Measured properties

compound & method & unit cell \\
\hline
ZnMnCrO4 (spinel, tetragonally distorted spinel cell, c/a 1.04) & experiment & a = 8.25 Å \\
Gd1.148Fe4B4 (298 K) & experiment & a = 7.051 Å \\
KNa22Cl(CO3)2(SO4)9 (P63/m, hanksite) & experiment & a = 10.49 Å, c = 21.24 Å \\
Bi2Se3 (R-3m, tetradymite type) & experiment & a = 4.14 Å, c = 28.6 Å \\
Ce3Si5 & experiment & a = 4.18 Å \\
GaN (film, 2 um film on sapphire (0001), under thermal stress) & experiment & a = 3.182 Å \\
Sr2Nb2O7 & experiment & a = 3.933 Å, b = 26.726 Å, c = 5.683 Å \\
Cu2HgSnTe4 (I-42m, stannite, 300 K) & experiment & a = 6.191 Å, c = 12.263 Å \\